Na2In2GeSe6 has a 2.47 eV band gap. InN is a semiconductor with a band gap of around 0.7 eV.